Values from experiment

As measured, TiC (for Ti-C) is found to have a bond length of 2.2 Å.
As measured, K2S3 (Cmc21, for K-K) is found to have a bond length of 3.6 Å.
As measured, CaZn2(OH)6(H2O)2 (average over the Ca(OH)4(H2O)2 octahedron, for Ca-O) is found to have a bond length of 2.3 Å.
As measured, NH3B3H7 (P21/c, low-temperature form, shortest B-B side of the B3 triangle, for B-B, 193 K) is found to have a bond length of 1.7 Å.
As measured, Tc (for Tc-Tc, 298 K) is found to have a bond length of 2.7 Å.
As measured, Mn (β (A13), for Mn-Mn) is found to have a bond length of 2.4 Å.
Fe (Fm-3m, γ (fcc), high-temperature phase, stable above 1183 K, for Fe-Fe) was studied experimentally, and its bond length equals 2.6 Å.
AgCd (Pm-3m, CsCl type, for Ag-Cd) was studied experimentally, and its bond length equals 2.9 Å.
Ni(NH3)4(NO2)2 (C2/m, trans, monoclinic, Ni to nitro-group N, for Ni-N) was studied experimentally, and its bond length equals 2.1 Å.
Rb0.61Mn(Fe(CN)6)0.87(H2O)1.7 (Fm-3m, cubic, average site, 13% of N replaced by water O, for Mn-N, 93.1 K) was studied experimentally, and its bond length equals 2.2 Å.
As measured, (NH4)3PCr4O16 (R3m, for P-O) is found to have a bond length of 1.5 Å.
As measured, ZnS (F-43m, sphalerite, for Zn-S) is found to have a bond length of 2.4 Å.
As measured, NaMgPO4 (Pnma, olivine, average over six-coordinate Na site, Eu2+-doped, for Na-O) is found to have a bond length of 2.4 Å.
As measured, Pb3(PO4)2 (C2/c, grand mean over phosphate tetrahedra, for P-O) is found to have a bond length of 1.5 Å.
UO2(OH)2 (α, short bond in uranyl group, for U-O) was studied experimentally, and its bond length equals 1.7 Å.
As measured, Co(BrO3)2(H2O)6 (Pa-3, for Co-O) is found to have a bond length of 2.1 Å.